Laboratory data

CaSO4 (at 589 nm, γ-anhydrite (soluble anhydrite, hexagonal), varies with preparation method and temperature, along c) by measurement -> refractive index 1.56
AgCl (at 20500 nm) by measurement -> refractive index 1.9015
SrMoO4 (at 589 nm) by measurement -> refractive index 1.91
CsMnCl3 (R-3m, at 643.3 nm, I, in the basal plane) by measurement -> refractive index 1.692
SrF2(HF)2.5 (at 589 nm, middle principal value) by measurement -> refractive index 1.38
Ta2O5 (film, visible wavelengths, ion beam sputtered, fully oxidised) by measurement -> refractive index 2.18
Mn7(AsO4)2(OH)8 (P21/c, at 589 nm, allactite, greatest principal value) by measurement -> refractive index 1.774
Bi2O3 (Fm-3m, δ) by measurement -> refractive index 2.9
Mg3(BO3)2 (at 589 nm, orthorhombic, least principal value) by measurement -> refractive index 1.6527
KNbO3 (at 633 nm, least principal value) by measurement -> refractive index 2.167
SiC (6H, in the basal plane) by measurement -> refractive index 2.647
Gd2O3 (film, at 1500 nm, indicative, varies with preparation) by measurement -> refractive index 1.915
MnCO3 (R-3c, at 589 nm, rhodochrosite, greatest principal value) by measurement -> refractive index 1.816
CuCl (F-43m, at 589.6 nm, zincblende, 300 K) by measurement -> refractive index 1.9726
SiO2 (amorphous, at 578 nm, fused silica, 744 K) by measurement -> refractive index 1.4643
GaAs (at 850 nm) by measurement -> refractive index 3.5
SnTe (at 1000 nm, 298 K) by measurement -> refractive index 6.5
CaGa2(GeO4)2 (at 589 nm, least principal value) by measurement -> refractive index 1.705
Al2SiO4F1.654(OH)0.346 (at 589 nm, topaz, middle principal value) by measurement -> refractive index 1.6155
TiO2 (film, at 589 nm, 298 K) by measurement -> refractive index 2.6
Fe2O3 (at 589 nm, hematite, least principal value) by measurement -> refractive index 2.94
Zn(BrO3)2(H2O)6 (Pa-3, at 589 nm) by measurement -> refractive index 1.5452
Al2(SO4)3(H2O)12.5 (at 589 nm, alunogen, dehydrated by heating to 75 C, water content approximate, middle principal value) by measurement -> refractive index 1.484
Ca2Al2SiO7 (at 589 nm, gehlenite, in the basal plane, 298 K) by measurement -> refractive index 1.669
CaHPO4 (at 589 nm, monetite, approximate, middle principal value) by measurement -> refractive index 1.615
CsEu(SO4)2(H2O)4 (P21/c, at 435 nm, least principal value) by measurement -> refractive index 1.54
NaNO2 (typical value, greatest principal value) by measurement -> refractive index 1.651
SiO2 (at 2000 nm, along c) by measurement -> refractive index 1.5291
CaCO3 (R-3c, at 589 nm, calcite, along c) by measurement -> refractive index 1.485
Gd2O2S (Tb-doped) by measurement -> refractive index 2.2
Pb2O(CrO4) (at 589 nm, phoenicochroite, least principal value) by measurement -> refractive index 2.34
KH2PO4 (I-42d, at 213.9 nm, tetragonal, in the basal plane) by measurement -> refractive index 1.6018